Reported measurements

Eu4As2S by measurement -> magnetic order ferromagnetic
UTl3 (Pm-3m, AuCu3 type) by measurement -> magnetic order antiferromagnetic